{"formula": "Hg (solid)", "source": "experimental", "melting point [°C]": -38.9}
{"formula": "Rb2In3 (Cs2In3 type, incongruent)", "source": "experimental", "melting point [°C]": 490}
{"formula": "S", "source": "experimental", "melting point [°C]": 116}
{"formula": "VN", "source": "experimental", "melting point [°C]": 2320}